Measured properties

compound & method & refractive index \\
\hline
Ca(UO2)2(AsO4)2(H2O)8 (at 589 nm, uranospinite, natural, biaxial 2V 46 deg, water content variable, greatest principal value) & experiment & 1.6 \\
LiB3O5 (at 632.8 nm, n3, greatest principal value) & experiment & 1.6 \\
Na2Al2Si3O10(H2O)2 (at 589 nm, natrolite, least principal value) & experiment & 1.5 \\
HgS (at 630 nm, point group 32, along c) & experiment & 3.2 \\
AlPO4 (at 589 nm, berlinite, in the basal plane) & experiment & 1.5 \\
Sn (film, at 546.1 nm, evaporated film, 42-200 nm thick) & experiment & 2.4 \\
NaBi(MoO4)2 (I41/a, at 706.5 nm, scheelite type, in the basal plane) & experiment & 2.3 \\
Fe2O3 (R-3c, at 589 nm, corundum type, along c) & experiment & 3 \\
Rb2Co(SO4)2(H2O)6 (at 718 nm, least principal value) & experiment & 1.5 \\
LiNb0.19Ta0.81O3 (at 800 nm, in the basal plane, 293 K) & experiment & 2.2 \\
TiO2 (at 633 nm, light polarised along [010], in the basal plane) & experiment & 2.6 \\
(CaO)2(Al2O3)(H2O)8 (at 589 nm, α1, along c) & experiment & 1.5 \\
Fe7Si8O22(OH)2 (C2/m, at 589 nm, grunerite, middle principal value) & experiment & 1.7 \\
KAlSi3O8 (at 589 nm, adularia, least principal value) & experiment & 1.5 \\
(PbMg0.3333Nb0.6667O3)0.65(PbTiO3)0.35 (at 633 nm, in the basal plane, 353 K) & experiment & 2.6 \\
LiAlSi4O10 (at 589 nm, petalite, mean index) & experiment & 1.5 \\